Values from experiment

formula, source, Néel temperature [K]
"LiMnPO4 (Pnma, olivine)", experimental, 34
"CePd2Al (Pnma, polycrystal, YPd2Si type)", experimental, 3.3
Tb2O3, experimental, 2
MnTe (stoichiometric), experimental, 306
"Er (P63/mmc, hcp, c-axis spin oscillation to paramagnetic)", experimental, 80
MnTe (B8), experimental, 310
"La2CuO4 (powder, annealed 800 C in Ar, slightly oxygen deficient)", experimental, 300
KCoF3, experimental, 110
"Mn0.66V0.31O (Fm-3m, NaCl type, defective oxygen sublattice)", experimental, 170
"Bi1.98Ho0.02Fe4O9 (Pbam, polycrystal, broad shoulder, weak ferromagnetism coexists)", experimental, 253
La2Fe2S5, experimental, 88
FeO(OH) (lepidocrocite), experimental, 52
FeCl3, experimental, 9.8
UAgCu4 (approximate), experimental, 18
LuFeO3 (perovskite), experimental, 622
CrCl2, experimental, 16